Experimental results

Experiment gives C (Fd-3m, polycrystal, diamond, CVD diamond, 293 K) a Vickers hardness of 81 GPa.